Experimental results

Measurements on KCl (for K, 873 to 1003 K) yield an activation energy of diffusion of 50 kcal/mol.
Measurements on Fe (polycrystal, α, paramagnetic, for Ni, 1073 to 1173 K) yield an activation energy of diffusion of 62 kcal/mol.
By experiment, one obtains for Fe (polycrystal, α, for Fe, 1081 to 1157 K) an activation energy of diffusion of 58 kcal/mol.
Measurements on Ti (polycrystal, beta, low-energy term of two-exponential fit, for Ni, 1198 to 1873 K) yield an activation energy of diffusion of 30 kcal/mol.
Measurements on Ti (polycrystal, β, high-activation-energy term of two-exponential fit, for Cr, 1243 to 1923 K) yield an activation energy of diffusion of 66 kcal/mol.
By experiment, one obtains for Al (for Au, 696 to 882 K) an activation energy of diffusion of 27 kcal/mol.
Measurements on Ti (α, for H, 773 to 1098 K) yield an activation energy of diffusion of 12 kcal/mol.
By experiment, one obtains for Ti (β, Fe-55 tracer, for Fe) an activation energy of diffusion of 32 kcal/mol.